Reported measurements

Pb (for Sn, 518 to 558 K) by measurement -> activation energy of diffusion 23 kcal/mol
Fe0.91V0.09 (polycrystal, for V, 1273 to 1723 K) by measurement -> activation energy of diffusion 56.4 kcal/mol
Zr (polycrystal, α, for Cr, 896 to 1105 K) by measurement -> activation energy of diffusion 30.1 kcal/mol
Mg1.86Fe0.14SiO4 (olivine, for Ni, along c, 1422 to 1507 K) by measurement -> activation energy of diffusion 46 kcal/mol
Fe (0.1-1 wt% C, for C, 1023 to 1523 K) by measurement -> activation energy of diffusion 32 kcal/mol
Fe (γ, 0.46 at% C, for C, 1198 to 1373 K) by measurement -> activation energy of diffusion 37.46 kcal/mol
Cu0.5Ni0.2Zn0.3 (for Zn, 1073 to 1173 K) by measurement -> activation energy of diffusion 42 kcal/mol
Li (Im-3m, bcc, high-temperature term of two-exponential fit, for Li) by measurement -> activation energy of diffusion 15.9 kcal/mol
Al (Fm-3m, fcc, from Cu-Al eutectic, for Cu, 713 to 813 K) by measurement -> activation energy of diffusion 34.9 kcal/mol
Nb (self-diffusion, for Nb) by measurement -> activation energy of diffusion 95 kcal/mol
Zr (Im-3m, β (bcc), low-temperature term of two-exponential fit, for Zr) by measurement -> activation energy of diffusion 27.6 kcal/mol
Co (polycrystal, for Fe, 1203 to 1513 K) by measurement -> activation energy of diffusion 55.5 kcal/mol
CaTiSiO5 (titanite, for He) by measurement -> activation energy of diffusion 45 kcal/mol
Al0.2529Ni0.7471 (polycrystal, for Ni, 1173 to 1573 K) by measurement -> activation energy of diffusion 72.4 kcal/mol
Fe (polycrystal, δ, for Fe, 1688 to 1783 K) by measurement -> activation energy of diffusion 57 kcal/mol
C (for Ni, along c, 1023 to 1333 K) by measurement -> activation energy of diffusion 53.3 kcal/mol
Pd0.8Ag0.2 (for D) by measurement -> activation energy of diffusion 4.75 kcal/mol
Ni0.983W0.017 (for W, 1373 to 1568 K) by measurement -> activation energy of diffusion 73.1 kcal/mol
AgZn (Im-3m, β, A2 bcc, for Zn, 623 to 873 K) by measurement -> activation energy of diffusion 27 kcal/mol
Si (chemical diffusion, for Li, 1073 to 1623 K) by measurement -> activation energy of diffusion 15.1 kcal/mol
AgCl (for Cl) by measurement -> activation energy of diffusion 37 kcal/mol
NaCl (above 550 C, for Na) by measurement -> activation energy of diffusion 41.4 kcal/mol
Zn0.986Ag0.014 (for Zn, along c, 593 to 688 K) by measurement -> activation energy of diffusion 22.07 kcal/mol
SiO2 (amorphous, fused silica, for O2) by measurement -> activation energy of diffusion 30 kcal/mol